- TaC0.994 (Fm-3m, polycrystal, B1, 298 K): bulk modulus (lab-measured) 344 GPa
- (HfO2)0.9(Y2O3)0.1 (Fm-3m, fluorite, adiabatic, Hill average from single-crystal constants, 298 K): bulk modulus (lab-measured) 199 GPa
- Al2SiO5 (andalusite, adiabatic, isotropic average, 298 K): bulk modulus (lab-measured) 162 GPa
- SiO2 (amorphous, fused silica): bulk modulus (lab-measured) 36 GPa